Experimental results

- Ba2CuF6: Curie temperature (experimental) 8 K
- Fe75P15C10 (amorphous, approximate): Curie temperature (experimental) 580 K
- La0.7Ca0.3MnO3 (approximate): Curie temperature (experimental) 250 K
- Ni0.2Zn0.8Fe2O4 (Fd-3m, spinel): Curie temperature (experimental) 206 K
- CrO2 (P42/mnm, rutile): Curie temperature (experimental) 400 K
- CoFe2Se4 (C2/m): Curie temperature (experimental) 125 K
- La2Co7: Curie temperature (experimental) 490 K
- La0.79Ca0.21MnO3 (oxygen content slightly off stoichiometry, exact value not stated; metal-insulator transition specimen): Curie temperature (experimental) 192.6 K